Reported measurements

Task: give the experimental result for LaF3 (trigonal, 298 K).
Answer: elastic constant C33 222 GPa

Task: give the experimental result for LiNbO3 (trigonal, 293 K).
Answer: elastic constant C33 251.7 GPa

Task: give the experimental result for NH4H2AsO4 (tetragonal, 298 K).
Answer: elastic constant C33 30.22 GPa

Q: What elastic constant C33 has been measured for Pb(Mg0.2333Nb0.4667Ti0.3)O3 (pseudo-tetragonal (4mm), poled along [001])?
A: 108 GPa.

Q: What elastic constant C33 has been measured for H2O (hexagonal ice, 257 K)?
A: 14.2 GPa.

Q: What elastic constant C33 has been measured for Tb (hexagonal, 298 K)?
A: 74.4 GPa.

Task: give the experimental result for CsC24 (stage 2, 298 K).
Answer: elastic constant C33 31 GPa

Task: give the experimental result for CdSe (P63mc, wurtzite).
Answer: elastic constant C33 84.5 GPa

Q: What elastic constant C33 has been measured for RbH2PO4?
A: 50 GPa.

Q: What elastic constant C33 has been measured for H2 (solid, 4.2 K)?
A: 0.51 GPa.

Q: What elastic constant C33 has been measured for TiO2 (P42/mnm, rutile, 473 K)?
A: 468.3 GPa.

Task: give the experimental result for BaTiO3 (tetragonal, 298 K).
Answer: elastic constant C33 148 GPa